Some typical values of the bandgap are 3.22 eV for bismuth chloride oxide (BiOCl) and 4.79 eV for potassium lead chloride (KPb2Cl5).